Values from experiment

RuSb2 (loellingite, four of the six metal-anion bonds, for Ru-Sb, 298 K) was studied experimentally, and its bond length equals 2.7 Å. As (crystalline, for As-As) was studied experimentally, and its bond length equals 2.5 Å. LaMnO3 (short bonds of Jahn-Teller distorted octahedron, approximate, for Mn-O) was studied experimentally, and its bond length equals 1.9 Å. As measured, Fe2B (body-centered tetragonal, for Fe-B) is found to have a bond length of 2.2 Å. As measured, LuOBr (to four Br in same layer, for Lu-Br) is found to have a bond length of 3.1 Å. As measured, BiPO4(H2O)0.5 (shortest of several distances, for Bi-O) is found to have a bond length of 2.3 Å. BaIrO2.96 (C2/m, 9R, distorted BaRuO3 type, monoclinic, shortest Ir-O bond, Ir3-O1 site, for Ir-O) was studied experimentally, and its bond length equals 1.9 Å. As measured, CuSO4(H2O)5 (P-1, mean, for O-H) is found to have a bond length of 0.97 Å. As measured, Th2(NO3)6(OH)2(H2O)8 (to O(1') of one bidentate nitrate, for Th-O) is found to have a bond length of 2.7 Å. UN (Fm-3m, NaCl type (B1), for U-N) was studied experimentally, and its bond length equals 2.4 Å. Tb2O3 (Mn2O3 type, mean M-O distance, six-coordinate metal, for Tb-O) was studied experimentally, and its bond length equals 2.3 Å. Co1.1Mg0.9SiO4 (Pnma, olivine, mean Si-O distance, for Si-O, 297 K) was studied experimentally, and its bond length equals 1.6 Å. As measured, Cu3.66Mo6S8 (R-3, rhombohedral, shortest intracluster distance, within Mo3 triangle, for Mo-Mo) is found to have a bond length of 2.7 Å. As measured, Ti2O3 (R-3c, corundum type, shorter of two Ti-O distances, for Ti-O, 296 K) is found to have a bond length of 2 Å. As measured, HgHPO4 (P-1, triclinic, for Hg-O) is found to have a bond length of 2.1 Å. Mg2SiO4 (Pnma, olivine (forsterite), T site, polyhedron mean, for Si-O) was studied experimentally, and its bond length equals 1.6 Å.